## WC (100 g load, approximate)
Measured results
Knoop hardness: 2100 kgf/mm²

## SrF2
Measured results
Knoop hardness: 144 kgf/mm²

## B4C
Measured results
Knoop hardness: 2750 kgf/mm²

## ZnSe (F-43m, zincblende)
Measured results
Knoop hardness: 130 kgf/mm²

## B4C (ceramic, hot pressed, 2 kg load)
Measured results
Knoop hardness: 2070 kgf/mm²

## Au (100 g load, polished specimen, 298 K)
Measured results
Knoop hardness: 40 kgf/mm²

## SiC (P63mc, (1010) face, 6H, 100 g load, indenter parallel to c-axis)
Measured results
Knoop hardness: 2130 kgf/mm²

## C (Fd-3m, (111) face, diamond)
Measured results
Knoop hardness: 9000 kgf/mm²

## Ge
Measured results
Knoop hardness: 550 kgf/mm²

## SiC
Measured results
Knoop hardness: 2880 kgf/mm²

## Se (amorphous)
Measured results
Knoop hardness: 45 kgf/mm²

## VN0.4 (hexagonal)
Measured results
Knoop hardness: 1900 kgf/mm²

## CaWO4
Measured results
Knoop hardness: 300 kgf/mm²

## Y3Al5O12 (Ia-3d, garnet, doped with 1.4e20 cm-3 Nd3+, 300 K)
Measured results
Knoop hardness: 1220 kgf/mm²

## SiO2 (amorphous, Type III, wet synthetic)
Measured results
Knoop hardness: 610 kgf/mm²

## TiC (ceramic, approximate, 298 K)
Measured results
Knoop hardness: 2600 kgf/mm²

## Si3N4
Measured results
Knoop hardness: 1700 kgf/mm²

## Ti ((0001) face, α, 100 g load, iodide titanium crystal A)
Measured results
Knoop hardness: 72 kgf/mm²

## Al2O3 ((10-14) face)
Measured results
Knoop hardness: 2700 kgf/mm²

## NaCl (along [100])
Measured results
Knoop hardness: 18 kgf/mm²

## SiC
Measured results
Knoop hardness: 2580 kgf/mm²

## ZnSe (50 g load)
Measured results
Knoop hardness: 120 kgf/mm²

## ZnS (Irtran-2)
Measured results
Knoop hardness: 354 kgf/mm²

## Nb (Im-3m, (001) face, bcc, along [110])
Measured results
Knoop hardness: 59 kgf/mm²

## CdTe
Measured results
Knoop hardness: 61 kgf/mm²

## UO2.02 (500 g load)
Measured results
Knoop hardness: 787 kgf/mm²

## SiO2 (amorphous)
Measured results
Knoop hardness: 650 kgf/mm²

## SiO2 (quartz, 100 g load, in the basal plane)
Measured results
Knoop hardness: 790 kgf/mm²

## LiF (Fm-3m, (110) face, rocksalt, along [1-10])
Measured results
Knoop hardness: 93 kgf/mm²

## Al2O3 (sapphire, 1000 g load, 293 K)
Measured results
Knoop hardness: 1370 kgf/mm²

## SiO2 (α-quartz)
Measured results
Knoop hardness: 740 kgf/mm²

## AlAs (F-43m, zincblende, 300 K)
Measured results
Knoop hardness: 481 kgf/mm²